Measured properties

compound & method & unit cell \\
\hline
CdCu3Mn4O12 (Im-3, CaCu3Mn4O12 type) & experiment & a = 7.237 Å \\
FeS2 (pyrite) & experiment & a = 5.4 Å \\
CaSiO3 (wollastonite, triclinic cell) & experiment & a = 7.88 Å, b = 7.27 Å, c = 7.07 Å \\
NaSbF4 & experiment & a = 8.06 Å, b = 5.52 Å, c = 8.56 Å \\
Rb2KAlF6 (Fm-3m, elpasolite, 293 K) & experiment & a = 8.689 Å \\
Th2N2(NH) (powder, monoclinic) & experiment & a = 7.17 Å, b = 3.86 Å, c = 6.24 Å \\
Mn(OH)Cl (β, hexagonal) & experiment & a = 3.47 Å, c = 34.5 Å \\
Cu3N (film, doped with 0.23 at% Ag) & experiment & a = 3.819 Å \\
TiC (recommended value from several X-ray determinations) & experiment & a = 4.31 Å \\
NH4H2PO4 (tetragonal, 273 K) & experiment & a = 7.479 Å, c = 7.516 Å \\
ZnCO3 (R-3c, smithsonite) & experiment & a = 4.656 Å, c = 15.027 Å \\
NbN0.9O0.1 (Fm-3m, powder, δ, B1 (NaCl)) & experiment & a = 4.35 Å \\
Y2Co17 (R-3m, Th2Zn17 type) & experiment & a = 8.34 Å, c = 12.19 Å \\
Cu0.888Si0.112 (Fm-3m, fcc (A1), solubility limit of solid solution) & experiment & a = 3.623 Å \\
Na90Ca36K18(Si108Al108O432)(SO4)36(H2O)6 (kircherite) & experiment & a = 12.877 Å, c = 95.244 Å \\
TbFeO3 & experiment & a = 5.326 Å, b = 5.602 Å, c = 7.635 Å \\
AgNbO3 (orthorhombic Pbcm, 573 K) & experiment & a = 5.558 Å, b = 5.592 Å, c = 15.771 Å \\
NaAlSi3O8 (high-albite, Al/Si disordered) & experiment & a = 8.16 Å, b = 12.87 Å, c = 7.11 Å \\
LiBO2 (I-42d, γ) & experiment & a = 4.196 Å, c = 6.511 Å \\
Ta3MnN3.85 (P63/mmc, powder, γ'-MoC type) & experiment & a = 3.023 Å, c = 10.49 Å \\
Cu2GeSe3 (monoclinic) & experiment & c = 3.958 Å \\
LiNi6Si6 (P6/mmm) & experiment & a = 8.461 Å, c = 7.566 Å \\
Na2ZnGeO4 & experiment & a = 8.91 Å, b = 5.6 Å, c = 5.33 Å \\
LaF3 (hexagonal) & experiment & c = 7.354 Å \\